Experimental results

| composition | band gap [eV], experimental |
|---|---|
| SiC (P63mc, 4H, 298 K) | 3.2 |
| CeRu4P12 (Im-3, filled skutterudite, NMR) | 0.1 |
| CaTiO3 (ceramic, approximate) | 3.4 |
| TiO2 (P42/mnm, rutile, direct forbidden edge, E perpendicular to c, optical absorption edge, in the basal plane, 298 K) | 3.1 |
| AlAs (4.2 K) | 2.2 |
| Sr2IrO4 | 0.2 |
| Cu2O | 1.9 |
| BN (h-BN (hexagonal)) | 5.8 |
| SiO2 (amorphous) | 8.4 |
| CuInSe2 (chalcopyrite, direct, optical) | 0.9 |
| Ag2GeTe3 (thermal gap, transport) | 0.2 |
| CuFeS2 (I-42d, chalcopyrite, approximate value, n-type) | 0.5 |
| InN (P63mc, film, wurtzite, A transition, strain-corrected, spectroscopic ellipsometry, 298 K) | 0.7 |
| Ba5Pb2Sn3S13 (orthorhombic, approximate) | 2.1 |
| GaAs (direct, from absorption edge, optical absorption, 21 K) | 1.5 |
| Si0.7Ge0.3 (bulk alloy) | 0.9 |